When Yb2O3 is measured, the band gap is 5.2 eV.

Researchers measured FeSi2 (Cmce, β, direct) and found that its band gap is 0.8 eV.

When CuIn(Se0.87S0.13)2 (film, solution-processed, 45 nm grains) is measured, the band gap is 1.1 eV.

Researchers measured Ba2Bi3Nb2O11I (Sillén-Aurivillius n = 2) and found that its band gap is 2.3 eV.

Researchers measured Mg2GeSe4 (orthorhombic) and found that its band gap is 2.0 eV.

When GaP is measured, the band gap is 2.3 eV.

Researchers measured Fe2O3 (R-3c, hematite (alpha, corundum structure)) and found that its band gap is 2.1 eV.

Researchers measured Ga0.525In0.475P (film, direct, partially ordered, uncorrected PL peak energy, photoluminescence peak, 298 K) and found that its band gap is 1.9 eV.

When InAs is measured, the band gap is 0.4 eV.

Researchers measured BaIn0.5Ta0.5O3 and found that its band gap is 3.0 eV.

Researchers measured Mn15Si26 (thermal gap, extrapolated to 0 K, corrected for MnSi precipitates, resistivity vs temperature, 0 K) and found that its band gap is 0.7 eV.

When Al0.476In0.524As (direct, lattice matched to InP, 77 K) is measured, the band gap is 1.5 eV.

Researchers measured LiF (direct) and found that its band gap is 13.7 eV.

Researchers measured PbS (halite, 0 K) and found that its band gap is 0.3 eV.

Researchers measured GeBi4Te7 (0 K) and found that its band gap is 0.2 eV.

When BN (hexagonal, approximate) is measured, the band gap is 6.5 eV.